Experiments find that Pd77.5Si16.5Cu6 (amorphous, slow-quenched metallic glass, before peening) has a Vickers hardness of 480 kgf/mm².

Experiment gives NaF a Vickers hardness of 84 kgf/mm².

Experiment gives SiC (ceramic, sintered, typical value, density 3.10 g/cm3) a Vickers hardness of 2500 kgf/mm².

Experiment gives HfC (Fm-3m, NaCl type, 50 g load) a Vickers hardness of 2913 kgf/mm².

Experiments find that NaBrO3 ((-1-1-1) face) has a Vickers hardness of 160 kgf/mm².

Experiments find that Mo0.185Ta0.815 (411 K) has a Vickers hardness of 280 kgf/mm².

Experiments find that Mo2C has a Vickers hardness of 1660 kgf/mm².

Experiment gives ZrO2 (monoclinic, CO2-laser melted and rapidly solidified) a Vickers hardness of 840 kgf/mm².

Experiment gives CaWO4 (I41/a, ceramic, scheelite, 88.4% dense, open porosity, coprecipitated powder sintered at 1300 C) a Vickers hardness of 179 kgf/mm².

Experiments find that Zr (hcp, 293 K) has a Vickers hardness of 180 kgf/mm².

Experiments find that SiO2 (amorphous, fused quartz, over 99.5% SiO2) has a Vickers hardness of 725 kgf/mm².

Experiment gives Pt0.909Rh0.091 (annealed) a Vickers hardness of 55 kgf/mm².

Experiment gives Rh (film, electroplated, approximate) a Vickers hardness of 800 kgf/mm².

Experiment gives InP (F-43m, sphalerite, square pyramid, H50 load) a Vickers hardness of 435 kgf/mm².

Experiments find that Cu0.787Ni0.213 (polycrystal, annealed, typical value) has a Vickers hardness of 75 kgf/mm².

Experiments find that SiC (ceramic, commercial sintered SiC, HV0.5) has a Vickers hardness of 2540 kgf/mm².